Measured properties

Experiment gives GaAs (4.2 K) a zone-centre LO phonon of 298 cm⁻¹.
Experiments find that InSb (300 K) has a zone-centre LO phonon of 190 cm⁻¹.